Values from experiment

Ba(Tm0.5Pa0.5)O3 (perovskite-type) by measurement -> density 7.792 g/cm³
Mg6Fe2(CO3)(OH)16(H2O)4 (pyroaurite, measured specific gravity) by measurement -> density 2.12 g/cm³